Experimental results

composition & method & Vickers hardness [GPa] \\
\hline
B4C (hexagonal) & experiment & 33.5 \\
B4C (ceramic, hot pressed, approximate value) & experiment & 30 \\
Au (annealed) & experiment & 0.18 \\
Zr0.92Y0.16O2.08 (ceramic, cubic, 10 N load, 8 mol% Y2O3 stabilized, about 5 um grains) & experiment & 13.9 \\